Laboratory data

## PrFe10SiC0.5 (I41/amd, BaCd11 type)
Lab-measured results
Curie temperature: 430 K

## La0.85Sr0.15MnO3 (16O sample, oxygen-excess O3+y (cation vacancies))
Lab-measured results
Curie temperature: 315 K

## Ni45Mn31Ga19.2Co4.8 (approximate, nominal composition, typical of samples along a rod with varying Mn/Ga ratio)
Lab-measured results
Curie temperature: 420 K

## PrPt2 (Fd-3m, cubic, MgCu2 type)
Lab-measured results
Curie temperature: 7.9 K

## CrUS3 (Pnma, CrUS3 type, weak ferromagnetic component)
Lab-measured results
Curie temperature: 110 K

## MnCoGe (P63/mmc, Ni2In type, austenite)
Lab-measured results
Curie temperature: 275 K

## Ni2MnGa
Lab-measured results
Curie temperature: 376 K

## CoCr0.475Ga0.525 (quenched)
Lab-measured results
Curie temperature: 495 K

## BiMnO3
Lab-measured results
Curie temperature: 110 K

## Co17Gd2
Lab-measured results
Curie temperature: 1212 K

## Mg0.71Fe2.21O4 (spinel, ionic distribution with higher magnetisation)
Lab-measured results
Curie temperature: 692 K

## Pr0.89Fe4Sb12 (Im-3, filled skutterudite)
Lab-measured results
Curie temperature: 4 K